Experimental results

FeO1.087 (for Fe, 963 to 1283 K) was studied experimentally, and its activation energy of diffusion equals 126.44 kJ/mol.
Ta (self-diffusion, for Ta) was studied experimentally, and its activation energy of diffusion equals 413 kJ/mol.